Values from experiment

composition & method & activation energy of diffusion [kJ/mol] \\
\hline
Zr (P63/mmc, α, for Co, along c, 860 to 990 K) & experiment & 191.2 \\
Al0.9503Zn0.0211Mg0.0286 (polycrystal, for Zn, 688 to 848 K) & experiment & 115.1 \\
Cd3Mg (ordered, for Cd, 327 to 363 K) & experiment & 51.9 \\
Fe (Fm-3m, γ (fcc), for S, 1473 to 1623 K) & experiment & 202 \\
W (for U, 1973 to 2473 K) & experiment & 433.2 \\
Li (polycrystal, for Hg, 331 to 447 K) & experiment & 59.37 \\
PbTe (2e+18 carriers per cm³, p-type, for Sb, 803 to 1073 K) & experiment & 148.5 \\
Fe2Al (A2/B2, approximate composition, for Zn) & experiment & 240 \\
Fe (Fm-3m, polycrystal, γ, for Sn, 1197 to 1653 K) & experiment & 261.7 \\
Cr0.0786Zr0.9214 (polycrystal, for Zr, 1227 to 1516 K) & experiment & 173.4 \\
La0.9Sr0.1CoO3 (vacancy mechanism, oxygen nonstoichiometric, for O) & experiment & 270 \\
Ca (bcc, for Ca, 773 to 1073 K) & experiment & 161.2 \\